Laboratory data

- Ag2S (interdiffusion, about 5 mol% concentration difference, for Cu, 493 to 991 K): activation energy of diffusion (lab-measured) 0.137 eV
- BaO (interstitial component, for Ba, 603 to 1353 K): activation energy of diffusion (lab-measured) 0.44 eV
- Ag2S (α, for Cu): activation energy of diffusion (lab-measured) 0.1379 eV
- FeO (for Fe, 973 to 1258 K): activation energy of diffusion (lab-measured) 1.28 eV
- NaCl (high-temperature region, for Na): activation energy of diffusion (lab-measured) 1.8 eV
- PbO (polycrystal, β, in air, for Pb, 473 to 733 K): activation energy of diffusion (lab-measured) 0.56 eV
- U (for Sr, 1073 to 1273 K): activation energy of diffusion (lab-measured) 2.0381 eV
- W (bcc, volume self-diffusion, for W): activation energy of diffusion (lab-measured) 6.65 eV